Values from experiment

By experiment, one obtains for Cu (at 10000 nm, electrolytically polished or vacuum-deposited surface, 298 K) a reflectance of 98 %.
Measurements on K3Na(SO4)2 (at 22000 nm, along c) yield a reflectance of 3.6 %.
Measurements on Pb5Sn3Sb2S14 (P-1, at 580 nm, franckeite, R1, lower of two polarisations) yield a reflectance of 35 %.
Measurements on Sb2S3 (at 600 nm, stibnite, mean over grains, unpolarised, in air) yield a reflectance of 36 %.
Measurements on FeS (P4/nmm, at 580 nm, mackinawite, R1, lower polarised value, natural mineral, minor Ni) yield a reflectance of 22 %.
By experiment, one obtains for Mn (at 641 nm, vacuum-distilled Mn) a reflectance of 64 %.
Measurements on AgBiS2 (at 640 nm, matildite, R1, lower reflectance in polished section) yield a reflectance of 41 %.
Measurements on Cr (film, at 400 nm, 76 nm film evaporated on silver, 298 K) yield a reflectance of 48 %.
Measurements on Pb5Sb4S11 (P21/c, at 400 nm, boulangerite, R1, polarised) yield a reflectance of 41 %.
Measurements on CaAl12O19 (at 589 nm, about 3 wt% Ti, Fe, Si, Mg oxide impurities, in the basal plane) yield a reflectance of 7.7 %.
By experiment, one obtains for PdSbSe (P213, at 650 nm, milotaite, natural) a reflectance of 49 %.
Measurements on Ag (at 226 nm) yield a reflectance of 20 %.
By experiment, one obtains for Co (at 1000 nm, polished, near-normal incidence) a reflectance of 68 %.
Measurements on As (at 546 nm, trigonal (native arsenic), in air, R2 (higher of two polarised reflectances)) yield a reflectance of 56 %.
Measurements on Ni3Bi2S2 (at 546 nm, parkerite, in air, polished section, minimum (Rp) vibration direction) yield a reflectance of 45 %.
By experiment, one obtains for FeAs2 (loellingite, polished ore mineral, visible light, rounded) a reflectance of 55 %.